Se (hexagonal, 300 K) by measurement -> band gap 1.79 eV
GaAs0.2Sb0.8 (polycrystal, optical, 300 K) by measurement -> band gap 0.68 eV
GaP (extrapolated to 0 K from temperature-dependence fit, 0 K) by measurement -> band gap 2.34 eV
ZnSe (P63mc, wurtzite, direct, 300 K) by measurement -> band gap 2.79 eV
Bi2Te2Se (n-type) by measurement -> band gap 0.3 eV
SiC (R3m, 24R, indirect, exciton energy gap, optical absorption, 300 K) by measurement -> band gap 2.7 eV
Ga2.25As0.75Se2.25 (F-43m, sphalerite, conductivity and Hall vs temperature) by measurement -> band gap 1.7 eV
Ag2GeTe3 (existence of the compound disputed) by measurement -> band gap 0.25 eV
InSb (F-43m, zinc blende, direct, 298 K) by measurement -> band gap 0.17 eV
AlP (approximate) by measurement -> band gap 2.45 eV
InAs (300 K) by measurement -> band gap 0.38 eV
CuSbS2 (film) by measurement -> band gap 1.55 eV
AlSb (F-43m, zincblende, indirect, X minimum, 300 K) by measurement -> band gap 1.62 eV
SiC (P63mc, 6H, excitonic gap, Eg minus exciton binding energy, 2 K) by measurement -> band gap 3.02 eV
SiC (3C, 0 K) by measurement -> band gap 2.4 eV
MoTe2 (2H) by measurement -> band gap 1.0 eV
Hg0.915Mn0.085Te (approximate, p-type, low temperature) by measurement -> band gap 0.05 eV
Si (amorphous, film, a-Si:H, mobility gap of hydrogenated amorphous silicon, sum of electron and hole barriers, internal photoemission) by measurement -> band gap 1.9 eV
(TaSe4)2I (Peierls gap 2Δ of the charge-density-wave state) by measurement -> band gap 0.26 eV
AlSb (F-43m, zincblende, 298 K) by measurement -> band gap 1.74 eV
BaTiO3 (film) by measurement -> band gap 3.75 eV
GaAs0.23Sb0.77 (polycrystal, photoconductivity, 300 K) by measurement -> band gap 0.62 eV
GaP (zincblende, indirect, 300 K) by measurement -> band gap 2.27 eV
AlSb (F-43m, zincblende) by measurement -> band gap 1.61 eV
AlP (F-43m, sphalerite, indirect, to X; spin-orbit splitting removed) by measurement -> band gap 2.4 eV
CdIn2Se4 (from electrical measurements, electrical measurements) by measurement -> band gap 1.45 eV
ZnSe (F-43m, zincblende, direct, 4 K) by measurement -> band gap 2.82 eV
AgGaS2 (chalcopyrite) by measurement -> band gap 2.75 eV
ZnS (hexagonal, 0 K) by measurement -> band gap 3.91 eV
KTaO3 (Pm-3m, cubic perovskite, second of two analyses of same data, Faraday effect, 77 K) by measurement -> band gap 3.65 eV
WSe2 (layered dichalcogenide, indirect) by measurement -> band gap 1.2 eV
Si (indirect, near 0 K, 0 K) by measurement -> band gap 1.17 eV